Reported measurements

Researchers measured Co (2s, for Co) and found that its core-level binding energy is 925.1 eV.
Researchers measured Ni (3s, for Ni) and found that its core-level binding energy is 111.5 eV.
When Zr (3p1/2, for Zr) is measured, the core-level binding energy is 345 eV.
When Fe2O3 (film, 2p3/2, surface oxide on Ti-Fe multilayer, for Fe) is measured, the core-level binding energy is 710.4 eV.
Researchers measured Pt(OH)4 (4f7/2, for Pt) and found that its core-level binding energy is 74.6 eV.
Researchers measured Si (7.5e+15 carriers per cm³, 2p, p-type (111) surface with strong downward band bending, for Si) and found that its core-level binding energy is 99.7 eV.
When BN (N 1s, for N) is measured, the core-level binding energy is 397.8 eV.
Researchers measured I (4d5/2, for I) and found that its core-level binding energy is 48.9 eV.